## Hg3CrO4S2 (edoylerite)
Experimental results
unit cell: a = 7.52 Å, b = 14.82 Å, c = 7.44 Å